{"formula": "Ni0.8095Fe0.1595Mo0.0310", "source": "measured", "density [g/cm³]": 8.77}
{"formula": "Te (at STP)", "source": "measured", "density [g/cm³]": 6.24}
{"formula": "Ga2Sn2S5 (orthorhombic, calculated from X-ray cell)", "source": "measured", "density [g/cm³]": 4.23}
{"formula": "La0.95Tb0.05NbO4 (powder, monoclinic, X-ray density)", "source": "measured", "density [g/cm³]": 5.963}
{"formula": "Mo (500 K)", "source": "measured", "density [g/cm³]": 10.189}
{"formula": "CoCO3", "source": "measured", "density [g/cm³]": 4}
{"formula": "W2C (hexagonal, theoretical density from lattice constants)", "source": "measured", "density [g/cm³]": 17.34}
{"formula": "Au (approximate, specific gravity relative to water at 39 F)", "source": "measured", "density [g/cm³]": 19.3}